Laboratory data

[experimental] Au0.744Cu0.256 (298 K): density = 17.16 g/cm³